- InP: melting point (measured) 1060 °C
- NaOH(H2O)4 (α, metastable congruent melting of hydrate): melting point (measured) 7.57 °C
- V: melting point (measured) 1929 °C
- PbIn2S4 (congruent): melting point (measured) 930 °C